formula, source, formation enthalpy [kJ/mol]
"CaCl2 (standard enthalpy, from Born-Haber cycle data)", experimental, -795
CrI3 (CrCl3 type), experimental, -204
"AlOOH (boehmite, 298 K)", experimental, -987.4
Ag2GeS3 (298 K), experimental, -198
"CuS (covellite, 298 K)", experimental, -52.3
Na2C2 (298 K), experimental, 17.16
NiFe2O4, experimental, -1081.1
KIO3 (298 K), experimental, -508.2
HgF2 (298 K), experimental, -400
"MnSe (cubic, 298 K)", experimental, -155.6
"SiO2 (C2/c, coesite, assessed for consistency with phase equilibria, 298 K)", experimental, -907.6
"Na2SiO3 (crystalline, 298.16 K)", experimental, -1528